Reported measurements

[measured] PbO2 (298 K): formation enthalpy = -274 kJ/mol
[measured] TiO (298 K): formation enthalpy = -518.7 kJ/mol
[measured] AlCl3 (298 K): formation enthalpy = -704.6 kJ/mol
[measured] CuO (298 K): formation enthalpy = -156 kJ/mol
[measured] V5Si3 (298 K): formation enthalpy = -420 kJ/mol
[measured] Mg2SiO4 (forsterite, 298.15 K): formation enthalpy = -2170.4 kJ/mol
[measured] FeS2 (298 K): formation enthalpy = -178 kJ/mol
[measured] Tm(NO3)3(H2O)6 (hexahydrate): formation enthalpy = -3012.1 kJ/mol
[measured] CoCl2 (298 K): formation enthalpy = -321.75 kJ/mol
[measured] MgCl2 (298.15 K): formation enthalpy = -641.32 kJ/mol
[measured] NaH (Fm-3m, NaCl type, 298 K): formation enthalpy = -56.6 kJ/mol
[measured] MnSe (α, evaluated from high-temperature and solubility data, 298.15 K): formation enthalpy = -177.9 kJ/mol
[measured] CuZn3 (298 K): formation enthalpy = -33.5 kJ/mol
[measured] FeF3 (298 K): formation enthalpy = -1042 kJ/mol
[measured] CoS2 (cattierite, 298 K): formation enthalpy = -153.1 kJ/mol
[measured] Ag2PbGeS4 (saturated solid solution based on the compound, extrapolated from 240-290 C, 298 K): formation enthalpy = -303.6 kJ/mol
[measured] Mg3N2 (298 K): formation enthalpy = -502 kJ/mol
[measured] H3BO3 (P-1, sassolite, 298 K): formation enthalpy = -1094 kJ/mol
[measured] CdF2 (Fm-3m, C1 (fluorite), 298.15 K): formation enthalpy = -700.4 kJ/mol
[measured] AsS (C2/c, β, realgar, 298.15 K): formation enthalpy = -31 kJ/mol
[measured] Al4C3 (298 K): formation enthalpy = -208.8 kJ/mol
[measured] Cu(NO3)2(H2O)3 (298 K): formation enthalpy = -1218 kJ/mol
[measured] Rb2TiBr6: formation enthalpy = -1517 kJ/mol
[measured] LaMg (298 K): formation enthalpy = -17.991 kJ/mol
[measured] AuZn (298 K): formation enthalpy = -46.1 kJ/mol
[measured] CaCO3 (orthorhombic): formation enthalpy = -1207 kJ/mol
[measured] Na2HPO4 (298 K): formation enthalpy = -1748.1 kJ/mol
[measured] N2H6Cl2 (Pa-3, cubic, 298.15 K): formation enthalpy = -367 kJ/mol
[measured] NaTl (298 K): formation enthalpy = -33.08 kJ/mol
[measured] Al2S3 (P63mc, hexagonal, 298 K): formation enthalpy = -723.4 kJ/mol
[measured] Pb5Bi12Se23 (298 K): formation enthalpy = -1500 kJ/mol
[measured] SnBr2 (298 K): formation enthalpy = -260 kJ/mol